Reported measurements

By experiment, one obtains for In (4d3/2, relative to Fermi level, for In) a core-level binding energy of 17.6 eV.
Measurements on FeS2 (Pa-3, pyrite, 2p3/2, bulk Fe(II)-S component, for Fe) yield a core-level binding energy of 707.2 eV.
By experiment, one obtains for Cd (4d3/2, for Cd) a core-level binding energy of 11.7 eV.
Measurements on Ru (Ru 3p3/2, for Ru) yield a core-level binding energy of 461.1 eV.
Measurements on Pd (3p3/2, for Pd) yield a core-level binding energy of 532 eV.
Measurements on Ga2O3 (C2/m, film, β, 2p3/2, for Ga) yield a core-level binding energy of 1118.2 eV.
By experiment, one obtains for Co (L2 (2p1/2), relative to Fermi level, for Co) a core-level binding energy of 792 eV.
Measurements on Nd2(SO4)3(H2O)8 (3d3/2, relative to vacuum level, for Nd) yield a core-level binding energy of 1012.7 eV.
By experiment, one obtains for BiOCl (powder, Bi 4f7/2, Bi3+ component, microplates, for Bi) a core-level binding energy of 160.1 eV.
Measurements on W (N5, for W) yield a core-level binding energy of 246 eV.
Measurements on Cu2ZnSnS4 (film, 3d3/2; electrodeposited and sulfurised, for Sn) yield a core-level binding energy of 495.3 eV.
Measurements on Cu2O (1s, for O) yield a core-level binding energy of 530.3 eV.
Measurements on S (S8, 2p, for S) yield a core-level binding energy of 164.2 eV.
By experiment, one obtains for Pb0.98Ga0.02Te0.94Se0.06 (polycrystal, 2p1/2, for Ga) a core-level binding energy of 1144.2 eV.
Measurements on Na2O (Na 1s, for Na) yield a core-level binding energy of 1072.5 eV.
Measurements on NaCl (2s, for Na) yield a core-level binding energy of 63.9 eV.
By experiment, one obtains for Ta (M4, for Ta) a core-level binding energy of 1793 eV.
By experiment, one obtains for KBr (3p, for K) a core-level binding energy of 17 eV.
Measurements on TiO2 (2p3/2, C 1s set at 284.9 eV, for Ti) yield a core-level binding energy of 458.5 eV.
Measurements on Na2SeO3 (3p3/2, for Se) yield a core-level binding energy of 164 eV.
By experiment, one obtains for FeS (mackinawite, 2p3/2, for S) a core-level binding energy of 161.82 eV.
Measurements on Ni (2p1/2, for Ni) yield a core-level binding energy of 870.1 eV.
By experiment, one obtains for Cs11O3Rb7 (3d3/2, for Cs) a core-level binding energy of 740.1 eV.
Measurements on FeS2 (Pa-3, pyrite, 2p3/2, for S) yield a core-level binding energy of 162.3 eV.
Measurements on Sm (5p, doublet not resolved, for Sm) yield a core-level binding energy of 22 eV.
By experiment, one obtains for Nd (4d, for Nd) a core-level binding energy of 120.5 eV.
By experiment, one obtains for Cu3AsS4 (Pmn21, enargite, S 2p1/2, natural mineral surface, for S) a core-level binding energy of 163.1 eV.
Measurements on Sn (3p1/2, for Sn) yield a core-level binding energy of 756.5 eV.
Measurements on As (amorphous, film, 3d, As2-deposited capping layer, for As) yield a core-level binding energy of 41.8 eV.
Measurements on MnSe2 (powder, Se 3d3/2, for Se) yield a core-level binding energy of 55.31 eV.
By experiment, one obtains for U (5p1/2, one-particle approximation not valid, for U) a core-level binding energy of 257 eV.
By experiment, one obtains for SnO2 (4d, for Sn) a core-level binding energy of 25 eV.